- Pb2SiS4 (monoclinic): unit cell (experimental) a = 6.5 Å